Values from experiment

Experiment gives CaI2(H2O)8 (298 K) a formation enthalpy of -700.2 kcal/mol.

Experiment gives TaN (298 K) a formation enthalpy of -59 kcal/mol.

Experiment gives KIO3 a formation enthalpy of -126.1 kcal/mol.

Experiments find that NaPb (298 K) has a formation enthalpy of -11 kcal/mol.

Experiments find that AgF(H2O) has a formation enthalpy of -120.4 kcal/mol.

Experiment gives Fe3O4 (magnetite, 291 K) a formation enthalpy of -266.9 kcal/mol.

Experiments find that BaS4O6(H2O)2 (298 K) has a formation enthalpy of -554.5 kcal/mol.

Experiment gives Fe3P (298 K) a formation enthalpy of -40 kcal/mol.

Experiments find that Sc2O3 (298 K) has a formation enthalpy of -455.6 kcal/mol.

Experiment gives WSi2 (298 K) a formation enthalpy of -22.4 kcal/mol.

Experiments find that Cu2S (298 K) has a formation enthalpy of -19.5 kcal/mol.

Experiments find that CaCO3 (298 K) has a formation enthalpy of -288.04 kcal/mol.